Laboratory data

As measured, Pd0.023Co0.977 (film, electrodeposited from pyrophosphate bath) is found to have a microindentation hardness of 295 kgf/mm².